compound	density (measured) [g/cm³]
UN (theoretical (full) density)	14.3
Sr3Ge2O4Se3 (trigonal)	4.6
RbH (Fm-3m, rock-salt)	2.59
Mg3Al2Si3O12 (pyrope, 298 K)	3.56